{"formula": "FeS (298 K)", "source": "experimental", "formation enthalpy [kJ/mol]": -95}
{"formula": "Cr2O3 (298 K)", "source": "experimental", "formation enthalpy [kJ/mol]": -1130.4}
{"formula": "Fe2SiO4 (298 K)", "source": "experimental", "formation enthalpy [kJ/mol]": -1448}
{"formula": "V2C (298 K)", "source": "experimental", "formation enthalpy [kJ/mol]": -147.28}
{"formula": "MgO (Fm-3m, NaCl type, 298 K)", "source": "experimental", "formation enthalpy [kJ/mol]": -601.7}
{"formula": "TiO (298 K)", "source": "experimental", "formation enthalpy [kJ/mol]": -526.28}
{"formula": "Tl2O3 (Ia-3, Mn2O3 type (D5_3), 298 K)", "source": "experimental", "formation enthalpy [kJ/mol]": -394.6}
{"formula": "NH4HCO3 (Pccn, teschemacherite, 298 K)", "source": "experimental", "formation enthalpy [kJ/mol]": -852.5}
{"formula": "NaH2PO4 (298 K)", "source": "experimental", "formation enthalpy [kJ/mol]": -1543.9}
{"formula": "Mo5Si3 (298 K)", "source": "experimental", "formation enthalpy [kJ/mol]": -310.2}
{"formula": "ZnFe2O4 (cubic, 298 K)", "source": "experimental", "formation enthalpy [kJ/mol]": -1179.1}
{"formula": "ZrO2 (298 K)", "source": "experimental", "formation enthalpy [kJ/mol]": -1080}